Experimental results

- CdS (hexagonal, direct, bulk): band gap (experimental) 2.5 eV
- CdGeAs2 (I-42d, chalcopyrite, direct, electroreflectance, 300 K): band gap (experimental) 0.57 eV
- SrIn2O4 (powder): band gap (experimental) 3.6 eV
- Si (film, polycrystalline film, extrapolated to 0 K from n^2/T^3 against 1/T, intrinsic carrier concentration slope, 0 K): band gap (experimental) 1.21 eV
- GaSe (indirect): band gap (experimental) 2.1 eV
- GaSb (F-43m, zincblende, direct, 0 K): band gap (experimental) 0.8 eV
- ZnS (77 K): band gap (experimental) 3.78 eV
- CaLa2S4 (I-43d, powder, Th3P4 type): band gap (experimental) 2.7 eV
- CoSb2.94Bi0.06 (approximate thermal gap from intrinsic resistivity above 500 K, assuming Eg/2kT, resistivity vs temperature): band gap (experimental) 0.35 eV
- KCuCe2S6 (approximate value): band gap (experimental) 2.0 eV
- RbBr: band gap (experimental) 7.2 eV
- CsInSnS4 (β, cubic): band gap (experimental) 2.9 eV
- GaAs (bulk PL peak energy, photoluminescence, 300 K): band gap (experimental) 1.42 eV
- SiC (P63mc, 6H, indirect, 0 K): band gap (experimental) 3.02 eV
- InP (approximate fundamental band edge, n-type): band gap (experimental) 1.4 eV
- SnS (Pnma, orthorhombic, indirect): band gap (experimental) 1.0 eV
- GaP (indirect, optical absorption, 900 K): band gap (experimental) 1.98 eV
- Zn2In2S5 (R3m, IIIa, direct, E perpendicular to c, reflection, 77 K): band gap (experimental) 2.65 eV
- Na2ZnGe2S6: band gap (experimental) 3.25 eV
- K3Sb: band gap (experimental) 1.0 eV
- AgSbSe2 (Fm-3m, halite, 298 K): band gap (experimental) 0.58 eV
- GaSb (F-43m, zincblende, direct, 298 K): band gap (experimental) 0.67 eV
- ZnSnP2 (I-42d, chalcopyrite, at Gamma, 298 K): band gap (experimental) 1.66 eV
- GaAs (direct, intrinsic, 298 K): band gap (experimental) 1.42 eV
- TiO2 (I41/amd, anatase, approximate value): band gap (experimental) 3.3 eV
- ZnSb (from conductivity slope or optical absorption edge, not stated which, 298 K): band gap (experimental) 0.56 eV
- InN (P63mc, film, wurtzite, spectroscopic ellipsometry, 298 K): band gap (experimental) 0.68 eV
- Si38C5N57 (film, band edge, nanocrystalline film): band gap (experimental) 4.66 eV
- SnS (indirect, bulk): band gap (experimental) 1.1 eV
- Ge40Te5.3I8 (298 K): band gap (experimental) 0.78 eV
- FeP2: band gap (experimental) 0.37 eV
- In0.5Ga0.5P (CuPt-ordered, ordered group III sublattice, approximate): band gap (experimental) 1.78 eV